Bi₂Pt is metallic, so its band gap is 0 eV. E_g(platinum diantimonide) = 0.1 eV. The band gap of platinum digermanide (PtGe₂) is 0 eV, as it is metallic. Ce₃Pt₃Sb₄ is a narrow-gap material with a band gap of 0.08 eV.